In the laboratory, NiP2 (NiP2 type, monoclinic, annealed at 700 C, with Ni5P4) shows a unit cell of a = 6.365 Å.
In the laboratory, Sr2Nb10O27 shows a unit cell of a = 37.15 Å, b = 36.97 Å, c = 3.943 Å.
According to lab measurements, Be2FeY2(SiO4)2O2 (gadolinite) has a unit cell of a = 4.71 Å, b = 7.52 Å, c = 9.89 Å.
According to lab measurements, Be2Nb3 (P4/mbm) has a unit cell of a = 6.5 Å, c = 3.36 Å.